Measured properties

As measured, Nb3TeI7 (P-3m1, h, within Nb3 cluster, for Nb-Nb) is found to have a bond length of 3.059 Å.
As measured, Xe (Fm-3m, fcc, extrapolated to 0 K and zero pressure, for Xe-Xe, 0 K) is found to have a bond length of 4.35 Å.
Bi (R-3m, α-As type, for Bi-Bi) was studied experimentally, and its bond length equals 3.07 Å.
K2NiF4 (I4/mmm, K2NiF4 type, two axial bonds of the octahedron, for Ni-F) was studied experimentally, and its bond length equals 1.989 Å.
As measured, TaS3 (P21/m, monoclinic, Ta I-S(2), triangular base, for Ta-S) is found to have a bond length of 2.527 Å.
NbTe2 (CdX2 type (layered), for Nb-Te) was studied experimentally, and its bond length equals 2.82 Å.
TbOBr (P4/nmm, PbFCl type, for Tb-O) was studied experimentally, and its bond length equals 2.348 Å.
Ba3Si6O12N2 (P-3, Ba(2) site, for Ba-N) was studied experimentally, and its bond length equals 3.0029 Å.
KBr (Fm-3m, rock-salt, extrapolated to static lattice, for K-Br) was studied experimentally, and its bond length equals 3.26 Å.
Nb5Ge3 (I4/mcm, W5Si3 type, shortest, Ge(1) chains along c, for Ge-Ge) was studied experimentally, and its bond length equals 2.568 Å.
As measured, FeSe2 (Pnnm, marcasite, for Fe-Se) is found to have a bond length of 2.37 Å.
As measured, BaCrO3 (P63/mmc, 6H, average, for Ba-O) is found to have a bond length of 2.83 Å.